Laboratory data

compound	unit cell (experimental)
HfP2O7 (K6_1 type)	a = 8.18 Å
Na3MnCO3PO4 (sidorenkite)	a = 8.99 Å, b = 6.74 Å, c = 5.16 Å
KNbO3 (cubic, 710 K)	a = 4.022 Å
Np (α)	a = 6.661 Å, c = 4.888 Å
Li3NiCoMnO5.94F0.06 (R-3m, powder, α-NaFeO2 type)	a = 2.865 Å, c = 14.252 Å
BC2N (hexagonal)	c = 7.27 Å
Li0.96Ni0.4Mn0.4Co0.2O2 (R-3m, R-3m layered, electrode after calendar aging at 25 C)	a = 2.861 Å, c = 14.28 Å
Al1.81O2.43N0.19 (Fd-3m, spinel (gamma-AlON))	a = 7.932 Å
NaY9(SiO4)6O2 (P63/m, apatite, 100 K)	a = 9.327 Å, c = 6.755 Å
SrAl2(CO3)2(OH)4(H2O) (strontiodresserite)	a = 9.168 Å, b = 16.037 Å, c = 5.598 Å
KMnF3 (tetragonal, below Tc2, possibly pseudo-tetragonal, 65 K)	a = 5.9 Å, c = 8.33 Å
Ba(Nd0.5Pa0.5)O3 (perovskite, (NH4)3FeF6 structure)	a = 8.84 Å
FeGe (P6/mmm, hexagonal)	a = 5.003 Å
ZnO (P63mc, powder, wurtzite)	a = 3.256 Å, c = 5.215 Å
Na2Al2Si3O10 (metanatrolite, monoclinic, dehydrated natrolite)	a = 16 Å, b = 16.73 Å, c = 6.4 Å
H2 (hcp)	a = 3.75 Å
Cs2NaTiF6 (6L elpasolite, low-temperature K2LiAlF6 type)	a = 6.281 Å, c = 15.31 Å
NaK2Ca2TiSi7O19(OH) (tinaksite)	a = 10.35 Å, b = 12.17 Å, c = 7.05 Å
NaMn2(Si3BO9)(OH)2(H2O)2 (nolzeite, along c)	c = 11.017 Å
DyFe4Ge2 (P42/mnm, ZrFe4Si2 type)	a = 7.303 Å, c = 3.865 Å
BeCO3(H2O)4 (hexagonal)	a = 5.12 Å
Hg3In2Te6 (disordered zincblende, disordered phase, stable above 595 K)	a = 6.289 Å
Cu2Ga4Te7 (F-43m, sphalerite)	a = 5.93 Å
YS (Fm-3m, NaCl type, at 1:1 composition, vacancies on both sublattices)	a = 5.47 Å